What is the band gap of BaGa2GeS6? It is 3.26 eV. Ag2BaGeS4 has a band gap of approximately 2.12 eV. The band gap in Mg2GeSe4 amounts to 2.02 eV. What is the band gap of Hf5Ge3? It has none, as it is a metal.